[experimental] Ru0.39W0.61 (σ, interdiffusion, from highest temperatures, for Ru): diffusion prefactor D0 = 1.2e-05 cm²/s
[experimental] Tl (hcp, for Tl, in the basal plane): diffusion prefactor D0 = 0.4 cm²/s
[experimental] NaCl (low-temperature branch, for Na, 663 to 823 K): diffusion prefactor D0 = 1.6e-06 cm²/s
[experimental] Ni (for D): diffusion prefactor D0 = 0.004 cm²/s
[experimental] TaC (substoichiometric carbide, for C, 1973 to 2973 K): diffusion prefactor D0 = 0.18 cm²/s
[experimental] Al (chemical interdiffusion, 0-0.2 mol% Cu, for Cu, 778 to 908 K): diffusion prefactor D0 = 0.29 cm²/s
[experimental] Fe (Fm-3m, polycrystal, γ, for Be): diffusion prefactor D0 = 0.1 cm²/s
[experimental] Si (interstitial Cu, intrinsic diffusion without acceptor pairing, for Cu): diffusion prefactor D0 = 0.0003 cm²/s
[experimental] Pr (Im-3m, polycrystal, bcc, for Au, 1073 to 1183 K): diffusion prefactor D0 = 0.033 cm²/s
[experimental] Fe10.4Co89.6 (polycrystal, fcc, above the ferromagnetic range, for Co): diffusion prefactor D0 = 0.0161 cm²/s
[experimental] SiO2 (amorphous, film, P2O5 vapor, N2, for P): diffusion prefactor D0 = 5.73e-05 cm²/s
[experimental] W (for W): diffusion prefactor D0 = 0.7 cm²/s